Values from experiment

Researchers measured SiP2O7 (AIII, mean of six Si-O in SiO6 octahedron, for Si-O) and found that its bond length is 1.763 Å.
Researchers measured GaAs (F-43m, zincblende, for Ga-As) and found that its bond length is 2.43 Å.